Values from experiment

compound	Schottky barrier for electrons (lab-measured) [eV]
InP ((110) face, n-type, chemically etched surface, with Ag, 300 K)	0.49